Laboratory data

When Ni (polycrystal, paramagnetic region, for Co, 973 to 1463 K) is measured, the activation energy of diffusion is 271 kJ/mol.
When Cu (for Ni) is measured, the activation energy of diffusion is 236 kJ/mol.
When Fe0.946Cr0.054 (polycrystal, for Fe, 1223 to 1473 K) is measured, the activation energy of diffusion is 276 kJ/mol.
When La0.9Sr0.1CoO3 (vacancy mechanism, oxygen nonstoichiometric, for O) is measured, the activation energy of diffusion is 270 kJ/mol.
When Ta (polycrystal, for Mo) is measured, the activation energy of diffusion is 339 kJ/mol.
When Cu (for Pt, 1149 to 1352 K) is measured, the activation energy of diffusion is 233 kJ/mol.
When Pb (above 420 K, for Cd) is measured, the activation energy of diffusion is 89 kJ/mol.
Researchers measured Cr2Nb (interdiffusion, 34 at% Nb, for Cr-Nb, 1524 to 1897 K) and found that its activation energy of diffusion is 394 kJ/mol.
Researchers measured Fe (γ (fcc), for Mn) and found that its activation energy of diffusion is 276 kJ/mol.
Researchers measured SiO2 (amorphous, for Kr) and found that its activation energy of diffusion is 173 kJ/mol.
Researchers measured Fe (polycrystal, α, paramagnetic, for Fe, 1052 to 1148 K) and found that its activation energy of diffusion is 251 kJ/mol.
When Fe (δ, for Fe, 1701 to 1765 K) is measured, the activation energy of diffusion is 241 kJ/mol.
Researchers measured Fe0.85Mn0.15 (chemical interdiffusion coefficient, for Mn, 1123 to 1573 K) and found that its activation energy of diffusion is 270 kJ/mol.
When K (polycrystal, for Au, 279 to 326 K) is measured, the activation energy of diffusion is 14 kJ/mol.
Researchers measured Tl (alpha, for Ag, along c, 350 to 480 K) and found that its activation energy of diffusion is 47 kJ/mol.
When Li (polycrystal, for Li, 308 to 451 K) is measured, the activation energy of diffusion is 53 kJ/mol.
When Co (Fm-3m, fcc, for Co) is measured, the activation energy of diffusion is 284 kJ/mol.
When Pb (dilute, for Au) is measured, the activation energy of diffusion is 39 kJ/mol.
When Mg2SiO4 (forsterite, for Fe, along c, 1398 to 1573 K) is measured, the activation energy of diffusion is 257 kJ/mol.
When Al (polycrystal, for Sb, 721 to 893 K) is measured, the activation energy of diffusion is 122 kJ/mol.
When Ti (β, for Ti, 1173 to 1853 K) is measured, the activation energy of diffusion is 153 kJ/mol.
When Fe (α, for H, 270 to 1040 K) is measured, the activation energy of diffusion is 3.9 kJ/mol.
Researchers measured Al (for U, 798 to 898 K) and found that its activation energy of diffusion is 117 kJ/mol.
Researchers measured K (bcc, second term of two-exponential fit, for K) and found that its activation energy of diffusion is 47 kJ/mol.